Reported measurements

composition	standard entropy (experimental) [J/(mol K)]
Ca3(PO4)2 (298 K)	236